Values from experiment

Q: What static permittivity has been measured for SiO2 (amorphous, quartz glass)?
A: 3.78.

Task: give the experimental result for ZnO (300 K).
Answer: static permittivity 9

Task: give the experimental result for K0.475Na0.475Li0.05Nb0.92Ta0.05Sb0.03O3 (ceramic, clamped, perpendicular to poling axis, with 0.4 wt% CeO2 and 0.4 wt% MnO2 added, in the basal plane).
Answer: static permittivity 614

Q: What static permittivity has been measured for Na0.5K0.5NbO3 (film, at 10 kHz, rf magnetron sputtered, highest value reported)?
A: 590.

Q: What static permittivity has been measured for BaTiO3 (tetragonal perovskite, approximate, perpendicular to polar axis, along a, 298 K)?
A: 4000.

Task: give the experimental result for MgTiO3 (ceramic, microwave/millimetre-wave frequency).
Answer: static permittivity 16

Q: What static permittivity has been measured for LiNbO3 (along 163° rotated y)?
A: 42.9.

Q: What static permittivity has been measured for Al2O3 (at 1 GHz, 298 K)?
A: 8.8.

Task: give the experimental result for La3Ta0.5Ga5.5O14 (langasite type, along a, 298 K).
Answer: static permittivity 19.6

Task: give the experimental result for CaF2 (500 Hz to 100 GHz, 300 K).
Answer: static permittivity 6.81

Q: What static permittivity has been measured for Nb2O5 (along a)?
A: 50.

Task: give the experimental result for SiO2 (amorphous, fused silica, fiber, at 1 MHz, 296 K).
Answer: static permittivity 3.7